formula	cohesive energy (lab-measured) [kJ/mol]
Bi (atomization enthalpy at 298 K, 298 K)	209.2
Zn (standard atomisation enthalpy at 298 K, 298.15 K)	130.5
Mn (standard enthalpy of atomisation, 298 K)	283
Sr (Fm-3m, fcc, sublimation enthalpy at 298 K, 298 K)	164.4
Hf (P63/mmc, hcp, enthalpy of formation of monatomic gas)	611
Mo	657.7
Sr (standard enthalpy of atomisation)	163
Fe (enthalpy of atomisation at 298.15 K, 298 K)	415
W (atomisation enthalpy at 298 K, 298 K)	849
C (enthalpy of atomization from standard state, 298 K)	716.7
Sr (enthalpy of atomisation at 298 K, not 0 K, 298 K)	164
Tl (standard enthalpy of atomisation)	186